Experimental results

Experiments find that Ca3Fe2Si3O12 (Ia-3d, andradite, calculated from lattice constant) has a density of 3.859 g/cm³.
Experiment gives Ca2Al2Si3O10(OH)2 (prehnite) a density of 2.8 g/cm³.
Experiment gives Cr3B4 (Immm, orthorhombic, D7b type, calculated from lattice constants) a density of 5.8 g/cm³.
Experiments find that Yb (cubic, low-temperature form) has a density of 6.9654 g/cm³.
Experiment gives Cs6C60 (Im-3, bcc) a density of 3.08 g/cm³.
Experiments find that Cu2O (Pn-3m, cuprite) has a density of 5.91 g/cm³.
Experiments find that Yb2Si2O7 (C2/m, keiviite-(Yb), thortveitite type, calculated from natural mineral's cell) has a density of 6.04 g/cm³.
Experiment gives LiAlH4 (P21/c, monoclinic) a density of 0.917 g/cm³.
Experiment gives FeCl2(H2O)2 a density of 2.35 g/cm³.
Experiments find that PbCrO4 (P21/c, crocoite) has a density of 6 g/cm³.
Experiment gives SiO2 (high cristobalite (cubic), high-temperature form, stable 1470-1713 C) a density of 2.229 g/cm³.
Experiment gives TiN (film, industrial PVD coating) a density of 5.2 g/cm³.
Experiment gives WSi2 (I4/mmm, tetragonal MoSi2 type) a density of 9.88 g/cm³.
Experiment gives KNO2 (R-3m) a density of 1.915 g/cm³.
Experiments find that Al6Si2O13 (3:2 mullite, 298 K) has a density of 3.166 g/cm³.
Experiments find that AgSnSe2 (cubic) has a density of 6.97 g/cm³.
Experiments find that Ca2SiO4(H2O) (C2SH (A)) has a density of 2.8 g/cm³.
Experiment gives Na2SO4(H2O)10 (P21/c, mirabilite) a density of 1.48 g/cm³.
Experiment gives NO2ClO4 (solid, given as specific gravity) a density of 2.22 g/cm³.
Experiments find that SnO (cubic or tetragonal) has a density of 6.446 g/cm³.
Experiment gives CaAl2Si2O7(OH)2(H2O) (Cmcm, lawsonite, calculated from X-ray cell) a density of 3.094 g/cm³.
Experiment gives SiC (ceramic, sintered, 298 K) a density of 3.2 g/cm³.
Experiment gives BeAl2O4 (chrysoberyl, Cr-doped synthetic alexandrite, approximate) a density of 3.72 g/cm³.
Experiments find that K2U2O4(VO4)2(H2O)3 (P21/c, carnotite) has a density of 4.5 g/cm³.
Experiment gives Ca2Fe(PO4)2(H2O)4 (P-1, anapaite, calculated from X-ray cell) a density of 2.811 g/cm³.
Experiments find that ZnS (standard grade) has a density of 4.09 g/cm³.
Experiment gives CsCdNdTe3 (orthorhombic, calculated from X-ray cell) a density of 5.596 g/cm³.
Experiment gives Ag2BaGeSe4 (orthorhombic, calculated from X-ray cell) a density of 5.687 g/cm³.
Experiment gives CaB2O4 (Pccn, calciborite, measured specific gravity) a density of 2.88 g/cm³.
Experiments find that CaAl2Si2O8(H2O)4 (gismondine) has a density of 2.265 g/cm³.
Experiments find that Zn (distorted hcp, 298 K) has a density of 7.14 g/cm³.
Experiments find that MoO3 (rhombic (molybdite), 294 K) has a density of 4.692 g/cm³.